Measured properties

Q: What unit cell has been measured for Ag (Fm-3m, fcc, 293 K)?
A: a = 4.077 Å.

Q: What unit cell has been measured for AlN (P63mc, wurtzite, 298 K)?
A: c = 4.976 Å.

Q: What unit cell has been measured for SiO2 (α-tridymite)?
A: a = 9.91 Å, b = 17.18 Å.

Q: What unit cell has been measured for CdBr2 (P63mc, Cd(OH)Cl type (C27))?
A: a = 3.985 Å, c = 12.561 Å.

Task: give the experimental result for GaPO4 (trigonal (quartz form), 464 K).
Answer: unit cell a = 4.912 Å, c = 11.059 Å

Task: give the experimental result for ZrTe5 (monoclinic polytype, stoichiometry of polytype not verified).
Answer: unit cell a = 14.59 Å, b = 3.98 Å, c = 31.29 Å

Q: What unit cell has been measured for KAlSiO4 (kaliophilite, hexagonal)?
A: a = 26.93 Å, c = 8.522 Å.

Task: give the experimental result for HfO2 (monoclinic).
Answer: unit cell a = 5.1 Å, b = 5.2 Å, c = 5.3 Å

Q: What unit cell has been measured for N2 (P63/mmc, β-N, stable above 35.6 K)?
A: a = 4.046 Å, c = 6.629 Å.

Q: What unit cell has been measured for YBa2Cu3O7 (film, bottom layer, PLD on SrTiO3 at 872 C, cation disorder)?
A: c = 11.743 Å.

Q: What unit cell has been measured for CdS (P63mc, wurtzite, 300 K)?
A: a = 4.13 Å, c = 6.74 Å.

Task: give the experimental result for HgYb4S7 (tetragonal).
Answer: unit cell a = 11.01 Å, c = 8.35 Å

Task: give the experimental result for Ni5P2 (LT).
Answer: unit cell a = 6.617 Å, c = 12.245 Å

Q: What unit cell has been measured for RuPSe (arsenopyrite type, 298 K)?
A: b = 5.919 Å.

Q: What unit cell has been measured for LaOFeAs (P4/nmm, powder, tetragonal)?
A: a = 4.039 Å, c = 8.742 Å.

Q: What unit cell has been measured for CdS (hexagonal)?
A: a = 4.14 Å.

Q: What unit cell has been measured for Ca8H2(PO4)6(H2O)5 (triclinic)?
A: a = 9.529 Å, b = 18.994 Å, c = 6.855 Å.

Task: give the experimental result for Cs2KYbCl6 (Fm-3m, elpasolite (cubic K2NaAlF6 type)).
Answer: unit cell a = 11.074 Å

Task: give the experimental result for Ag8GeS6 (α, orthorhombic).
Answer: unit cell c = 10.585 Å

Task: give the experimental result for CeOFeAs (orthorhombic, 30 K).
Answer: unit cell a = 5.663 Å, b = 5.633 Å, c = 8.638 Å

Q: What unit cell has been measured for (NH4)3Fe(SO4)3 (R3c, pyracmonite)?
A: a = 15.217 Å, c = 8.932 Å.

Task: give the experimental result for HgTe (298 K).
Answer: unit cell a = 6.458 Å

Task: give the experimental result for Rh2Al5 (P63/mmc, D8_11).
Answer: unit cell a = 7.893 Å, c = 7.854 Å

Task: give the experimental result for Ho3O(OH)5Cl2 (Y3O(OH)5Cl2 type).
Answer: unit cell a = 13.34 Å, b = 3.76 Å, c = 8.35 Å